Experimental results

Researchers measured SiO2 (amorphous, at 500 nm, fused silica, Corning 7940) and found that its refractive index is 1.4623.
When SnO2 (at 550 nm) is measured, the refractive index is 1.9.
Researchers measured ZnO (at 400 nm, hydrothermally grown, along c) and found that its refractive index is 2.23.
Researchers measured PCl5 (at 589 nm, tetragonal, in the basal plane) and found that its refractive index is 1.674.